By experiment, one obtains for NbB2 (hexagonal) a unit cell of a = 3.085 Å, c = 3.311 Å.
Measurements on Fe3O4 (spinel, 293 K) yield a unit cell of a = 8.39 Å.
By experiment, one obtains for Cs2EuNb6Cl18 (R-3) a unit cell of a = 9.577 Å, c = 26.524 Å.
Measurements on Ag2S (~C1, high-temperature phase, above 180 C) yield a unit cell of a = 4.88 Å.
Measurements on HgTe (zincblende, 298 K) yield a unit cell of a = 6.462 Å.
By experiment, one obtains for FeO (Fm-3m) a unit cell of a = 4.331 Å.
By experiment, one obtains for Fe2P4O12(H2O)8 a unit cell of a = 8.643 Å, b = 7.175 Å, c = 7.114 Å.
Measurements on KSnPS4 (100 K) yield a unit cell of a = 6.676 Å, b = 11.981 Å, c = 10.997 Å.
Measurements on (NH4)2UO2(NO3)4 yield a unit cell of a = 6.39 Å, b = 7.74 Å, c = 12.87 Å.
Measurements on TlHoTe2 (R-3m, α-NaFeO2 type) yield a unit cell of a = 4.45 Å, c = 24.24 Å.
Measurements on Gd2Ni17 (P63/mmc, Th2Ni17 type) yield a unit cell of a = 8.43 Å, c = 8.04 Å.
Measurements on NbCr2 (Fd-3m, C15) yield a unit cell of a = 6.98 Å.
By experiment, one obtains for In3Te3I (Al3Te3I type) a unit cell of a = 11.641 Å, b = 4.302 Å, c = 19.974 Å.
Measurements on (Ta0.9Ti0.1)3MnN4 (P63/mmc, γ'-MoC type) yield a unit cell of a = 3.027 Å, c = 10.57 Å.
By experiment, one obtains for Sr(Mg0.33Nb0.67)O3 (hexagonal ordered Ba(Sr0.33Ta0.67)O3 type) a unit cell of a = 5.66 Å, c = 6.98 Å.
By experiment, one obtains for CaAl2Si2O8 (orthorhombic, synthetic) a unit cell of a = 8.224 Å, b = 8.606 Å, c = 4.836 Å.